formula	transition pressure (lab-measured) [GPa]
CsH (Fm-3m, NaCl (B1), to CsCl (B2) structure)	0.83
Na (Im-3m, bcc, to fcc)	65
Si (P63/mmc, hcp, to fcc, 300 K)	79
KHSO4 (between modifications II and IV, 393 K)	0.2819
KNO3 (II, to phase III, 333 K)	0.2305
SbCl3 (I, to phase II, 348 K)	0.3475
CaCO3 (R-3c, calcite, to monoclinic calcite-II (P21/c), approximate, 298 K)	1.5
NH4F (I, to NH4F II, 273 K)	0.3538
RbBr (Fm-3m, NaCl type, to CsCl structure)	0.5
Y (Y-V, Pr type hR24, to Y-VI, Ce type mC4, 298 K)	99
KHSO4 (II, to IV, 433 K)	0.2295
EuO (Fm-3m, NaCl type, to CsCl structure, approximate)	40
Sb2O3 (Fd-3m, senarmontite, first isostructural second-order transition)	3.5
Gd2O3 (Ia-3, cubic C-type, to hexagonal A-type, approximate, 298 K)	12
Zr (ω, to bcc β phase)	30
NaCl (on increasing pressure, 298 K)	29.6